[lab-measured] Ni (Fm-3m, fcc, self-interstitial <100> dumbbell, reorientation with migration, for Ni): interstitial migration energy = 0.14 eV
[lab-measured] Fe (bcc, self-interstitial, stage I(D+E), electron-irradiated dilute Fe-Ni, for Fe): interstitial migration energy = 0.33 eV
[lab-measured] Cu (approximate, Stage I annealing near 20 K after irradiation, for Cu): interstitial migration energy = 0.1 eV